Measurements on RbB3O5 (powder, α, 293 K) yield a unit cell of a = 8.209 Å, b = 10.092 Å, c = 5.382 Å.